Values from experiment

When Ta (Im-3m, bcc, 298 K) is measured, the heat capacity is 25.3 J/(mol K).
Researchers measured Al2Si2O5(OH)4 (kaolinite, 298 K) and found that its heat capacity is 243.37 J/(mol K).
When Li2CO3 (298 K) is measured, the heat capacity is 98.3 J/(mol K).
When Al (at 273 or 293 K) is measured, the heat capacity is 25.5 J/(mol K).
When CaSO4(H2O)0.5 (α, 298 K) is measured, the heat capacity is 119.41 J/(mol K).
When Sn (β, 293 K) is measured, the heat capacity is 26.8 J/(mol K).
When TaC (Fm-3m, rock salt (B1), 298 K) is measured, the heat capacity is 36.76 J/(mol K).
Researchers measured Sm (rhombohedral, 293 K) and found that its heat capacity is 31 J/(mol K).
When Ba is measured, the heat capacity is 26.35 J/(mol K).
When TiN (298 K) is measured, the heat capacity is 37.08 J/(mol K).
When V (bcc, 293 K) is measured, the heat capacity is 24.9 J/(mol K).
Researchers measured B (measured below 100 C) and found that its heat capacity is 11.3 J/(mol K).
When Sn (cast and hammered, 296 K) is measured, the heat capacity is 26.8 J/(mol K).
Researchers measured SiC (CVD, at 273 or 293 K) and found that its heat capacity is 28 J/(mol K).
Researchers measured CaF2 (313 K) and found that its heat capacity is 69.3 J/(mol K).
Researchers measured Ca10(PO4)6F2 (P63/m, fluorapatite, 298 K) and found that its heat capacity is 752 J/(mol K).
Researchers measured Sn (white tin, 298 K) and found that its heat capacity is 26.4 J/(mol K).
When Pb (labelled c_v) is measured, the heat capacity is 26.7 J/(mol K).
When Mn (293 K) is measured, the heat capacity is 26 J/(mol K).
Researchers measured Pb (chemical lead, 298 K) and found that its heat capacity is 26.7 J/(mol K).
When NaPO3 (heat-treated sample, mean over the temperature range, 290 to 317 K) is measured, the heat capacity is 92.5 J/(mol K).
When K (Im-3m, bcc, 293.15 K) is measured, the heat capacity is 29.977 J/(mol K).
When Ni (298 K) is measured, the heat capacity is 24.1 J/(mol K).
Researchers measured CdSe (300 K) and found that its heat capacity is 49.58 J/(mol K).
When CaSiO3 (wollastonite, presumably 298 K) is measured, the heat capacity is 85.4 J/(mol K).
Researchers measured Mn (273 K) and found that its heat capacity is 25.76 J/(mol K).
When Mg (mean over the range, 273 to 373 K) is measured, the heat capacity is 25.2 J/(mol K).
Researchers measured Se (α, 298.15 K) and found that its heat capacity is 25.363 J/(mol K).
When DyCl3(H2O)6 (298.15 K) is measured, the heat capacity is 346 J/(mol K).
Researchers measured MgBr2 (298 K) and found that its heat capacity is 73 J/(mol K).
Researchers measured Ag (specific heat relative to water = 1, historical 1819 measurement) and found that its heat capacity is 25.1 J/(mol K).
Researchers measured FeF3 and found that its heat capacity is 90.8 J/(mol K).